Measured properties

In the laboratory, Ag2Te (P21/c, α, monoclinic) shows a density of 8.35 g/cm³.
According to lab measurements, Ca2SiO4 (α' (bredigite)) has a density of 3.31 g/cm³.